composition	electronic permittivity (measured)
RbF (Fm-3m, NaCl structure, 290 K)	1.93
InN (P63mc, wurtzite)	6.3
RbI (Fm-3m, rock-salt, square of optical refractive index)	2.63
Se (α-monoclinic)	6.1
CsBr (square of refractive index, labelled sodium D line)	2.78
Bi2S3 (Pnma, orthorhombic, in the basal plane)	9
InSb (300 K)	15.6
CuCl (F-43m, zincblende)	3.57
ThO2 (square of refractive index above lattice frequencies)	4.3
GaN (F-43m, film, zincblende, extrapolated to zero photon energy from transparent region)	5.31
ZnSe (cubic, 300 K)	6.3
CdS	5.32
Bi2S3 (Sb2S3 type, along c, 90 K)	16
Al0.15Ga0.85N (film, epitaxial on GaN/sapphire, strained, in the basal plane)	4.98
AgBr (table mostly at 300 K)	4.6
InP (zincblende)	9.6
GaN (P63mc, wurtzite, high frequency)	5.35
PbTe	30
Hg0.7Cd0.3Te (77 K)	12
NiO	5.4
RbI	2.6
CdSe (P63mc, wurtzite)	5.8
In2O3 (film, doped with 0.5 at% Eu, sprayed film)	3.974
CuInSe2 (I-42d, chalcopyrite, 300 K)	8.1